Reported measurements

compound, source, density [g/cm³]
"Al2O3 (ceramic, true density)", experimental, 4
Ni (fibre), experimental, 8.9
"Sb2S3 (stibnite, listed as specific gravity)", experimental, 4.6
"AlSb (F-43m, zincblende, 300 K)", experimental, 4.3
"Ca (α, fcc, 293.2 K)", experimental, 1.6
"Gd (hcp, 293 K)", experimental, 8
"Hf3Sb (I-4, powder, Fe3P type, X-ray density)", experimental, 12
"FePbZn(AsO4)2(H2O) (tsumcorite, monoclinic)", experimental, 5.2
HfC (cubic), experimental, 13
"NaBr(H2O)2 (P21/c, monoclinic)", experimental, 2.2
"BiF5 (I4/m, tetragonal)", experimental, 5.4
"HgTlAsS3 (christite, calculated from the unit cell)", experimental, 6.4
"Al2O3 (fibre, given as relative density)", experimental, 4
AgBr, experimental, 6.5
"B2O3 (amorphous, vitreous, well-annealed, 298 K)", experimental, 1.8
AlO(OH) (kayserite), experimental, 3.4
"Ca(BiO)2(CO3)2 (I4/mmm, beyerite, calculated from measured cell)", experimental, 6.5
"ZrTiO4 (Pbcn, orthorhombic, theoretical density from unit cell)", experimental, 5.2
"KMg3AlSi3O10F2 (synthetic mica, given as specific gravity)", experimental, 2.9
"W3O (β-W, theoretical (fully dense) density)", experimental, 14
Al3(PO4)2(OH)3(H2O)5 (wavellite), experimental, 2.3
RbI (300 K), experimental, 3.6
Al2O3 (fibre), experimental, 4
"KAl2BSi3O10(OH)2 (C2/m, boromuscovite-1M, calculated from X-ray cell)", experimental, 2.9
"Mg3Al2(SiO4)3 (Ia-3d, pyrope, approximate, near-pure mineral, from specific gravity)", experimental, 3.6
"Mn3Al2(SiO4)3 (Ia-3d, spessartine, specific gravity)", experimental, 4.2
"Ni45Ti20Zr25Al10 (amorphous, bulk metallic glass)", experimental, 6.4
Ge0.1Se0.9 (amorphous), experimental, 4.3
"SiC (CVD material, indicative value, 298 K)", experimental, 3.2
"MnF2 (P42/mnm, rutile)", experimental, 3.9
"In(BP2O8)(H2O)0.8 (hexagonal, calculated from X-ray cell)", experimental, 2.6
U (natural uranium), experimental, 19